Laboratory data

Experiments find that Fe0.945O (wustite) has a unit cell of a = 4.301 Å.
Experiments find that Ni0.750P0.185Sn0.065 (Fm-3m, C6Cr23 type, composition from microprobe) has a unit cell of a = 11.114 Å.